- SiO2 (low quartz, mean linear, averaged over directions, 273 to 373 K): linear thermal expansion coefficient (measured) 12 10⁻⁶/K
- Si3N4 (β, average value): linear thermal expansion coefficient (measured) 3.4 10⁻⁶/K
- SiO2 (amorphous, flame fused quartz (Type II), 243 to 343 K): linear thermal expansion coefficient (measured) 0.51 10⁻⁶/K
- Ge (mean, mostly over 0-100 C): linear thermal expansion coefficient (measured) 6 10⁻⁶/K
- Bi (along c): linear thermal expansion coefficient (measured) 17 10⁻⁶/K
- H2 (P63/mmc, hcp, normal hydrogen (75% ortho), in equilibrium with vapour, along c, 5 K): linear thermal expansion coefficient (measured) 210 10⁻⁶/K
- Mn (complex cubic, 293 K): linear thermal expansion coefficient (measured) 22 10⁻⁶/K
- SnTe (100 K): linear thermal expansion coefficient (measured) 17.6 10⁻⁶/K
- Sn (white, along a, 200 K): linear thermal expansion coefficient (measured) 14.7 10⁻⁶/K
- VOCl (along c, 78 to 300 K): linear thermal expansion coefficient (measured) 13.5 10⁻⁶/K
- Y2O3 (ceramic, 223 to 298 K): linear thermal expansion coefficient (measured) 6.9 10⁻⁶/K
- Fe (Im-3m, polycrystal, bcc, high-purity vacuum-melted iron, 533 to 1089 K): linear thermal expansion coefficient (measured) 15.75 10⁻⁶/K